composition, source, electronic permittivity
ZnSiP2 (in the basal plane), experimental, 9.4
"HgS (α, in the basal plane)", experimental, 6.3
"CdSe (P63mc, wurtzite, directional average)", experimental, 5.98
CuCl, experimental, 3.57
"CdS (P63mc, wurtzite, in the basal plane)", experimental, 5.17
"CdSe (P63mc, wurtzite, along c, 300 K)", experimental, 6.3
"GaSe (P-6m2, ε, 0.8-1.1 um, in the basal plane, 298 K)", experimental, 7.1
"GaAs (amorphous, film, sputtered, from 500-1000 cm-1 range)", experimental, 12.25